| composition | isomer shift [mm/s], experimental |
|---|---|
| FeCO3 (powder, siderite, relative to α-Fe; in mixture with green rust, for Fe, 77 K) | 1.29 |
| FeSO4(H2O)7 (against stainless steel source at room temperature, for Fe, 298 K) | 1.4 |
| SnTaS2 (relative to BaSnO3, for Sn, 78 K) | 3.19 |
| Ca2AlFeO5 (powder, brownmillerite, against metallic iron, magnetic site 2 (smaller field), for Fe, 298 K) | 0.13 |
| LiFeNi3TeO8 (spinel, relative to 125Sb in Cu, for Te, 240 K) | -1.09 |
| Fe3O4 (against Fe metal; A site, Fe(III), for Fe, 298 K) | 0.26 |
| GdCo3.9Fe0.1B (2c site, relative to alpha-Fe, for Fe, 298 K) | 0.006 |
| Eu2CuO4 (I4/mmm, ceramic, T', relative to EuF3; sintered 1100 C, argon annealed 885 C, for Eu, 298 K) | 0.847 |
| EuCd2 (relative to EuF3/SmF3, 151Eu 21.6 keV, for Eu, 4.2 K) | -10 |
| KI (129I, relative to ZnTe, for I) | -0.45 |
| FeWO4 (ferberite, against metallic Fe; octahedral Fe2+, for Fe, 298 K) | 1.11 |
| Fe0.9824C0.0176 (martensite, vs alpha-Fe; Fe without nn or nnn C, for Fe, 298 K) | 0 |